Values from experiment

formula & method & melting point [°C] \\
\hline
TlAsS2 (lorandite, approximate) & experiment & 300 \\
Sn (bct) & experiment & 231.9 \\